{"formula": "HNO3 (P21/c, calculated from lattice constants)", "source": "experimental", "density [g/cm³]": 1.895}
{"formula": "CuO (monoclinic, 298 K)", "source": "experimental", "density [g/cm³]": 6.4}
{"formula": "C (Fd-3m, diamond, theoretical density from lattice)", "source": "experimental", "density [g/cm³]": 3.514}
{"formula": "Pb7S2Br10 (hexagonal, calculated from measured lattice parameters)", "source": "experimental", "density [g/cm³]": 6.817}
{"formula": "ThO2 (Fm-3m, fluorite, theoretical (X-ray) density, 298 K)", "source": "experimental", "density [g/cm³]": 10.002}
{"formula": "K5Pr(SO4)4 (298 K)", "source": "experimental", "density [g/cm³]": 3.29}
{"formula": "HfB2 (theoretical density)", "source": "experimental", "density [g/cm³]": 11.2}
{"formula": "Na7.33Ag0.67Ge4Se10 (monoclinic, X-ray density)", "source": "experimental", "density [g/cm³]": 3.988}
{"formula": "(NH4)2Fe3(SO4)4(OH)3(H2O)3 (clairite)", "source": "experimental", "density [g/cm³]": 2.32}
{"formula": "Pt0.768Rh0.205Au0.027 (293 K)", "source": "experimental", "density [g/cm³]": 19.68}
{"formula": "Ag2O (Pn-3m, cuprite type, from cell volume)", "source": "experimental", "density [g/cm³]": 7.318}
{"formula": "NaFe3Al6(BO3)3Si6O18(OH)4 (schorl)", "source": "experimental", "density [g/cm³]": 3.13}
{"formula": "Na2Al2Si3O10(H2O)2 (natrolite)", "source": "experimental", "density [g/cm³]": 2.248}
{"formula": "TiC (refractory fibre)", "source": "experimental", "density [g/cm³]": 4.9}
{"formula": "Al2O3 (α, whisker)", "source": "experimental", "density [g/cm³]": 3.96}
{"formula": "Ag (given as specific gravity)", "source": "experimental", "density [g/cm³]": 10.45}
{"formula": "Pb3Sb2S6 (falkmanite, monoclinic)", "source": "experimental", "density [g/cm³]": 6.2}
{"formula": "GaPO4(H2O)2 (monoclinic)", "source": "experimental", "density [g/cm³]": 2.998}
{"formula": "BaO2(H2O)8", "source": "experimental", "density [g/cm³]": 2.292}
{"formula": "Ti2(SO4)3 (R-3)", "source": "experimental", "density [g/cm³]": 2.8}
{"formula": "CaCO3 (powder, ground heavy calcium carbonate filler)", "source": "experimental", "density [g/cm³]": 2.71}
{"formula": "Co67Ni3Fe4Mo2B12Si12 (amorphous)", "source": "experimental", "density [g/cm³]": 7.8}
{"formula": "CsFe(SO4)2(H2O)12 (alum)", "source": "experimental", "density [g/cm³]": 2.06}
{"formula": "RhBi3 (powder, annealed at 250 C, 293 K)", "source": "experimental", "density [g/cm³]": 11.34}